As measured, Ti2SC (average over a and c axes) is found to have a linear thermal expansion coefficient of 8.6 10⁻⁶/K.

H2O (ordinary hexagonal ice, 150 K) was studied experimentally, and its linear thermal expansion coefficient equals 20 10⁻⁶/K.

GaN (P63mc, wurtzite, mean coefficient, bulk crystal, along c) was studied experimentally, and its linear thermal expansion coefficient equals 4.03 10⁻⁶/K.

As measured, Ba8Ag4.9Si41.1 (Pm-3n, type-I clathrate, 100 to 300 K) is found to have a linear thermal expansion coefficient of 9 10⁻⁶/K.